compound	refractive index (experimental)
AlSb (near the band gap, on its long-wavelength side, 300 K)	3.4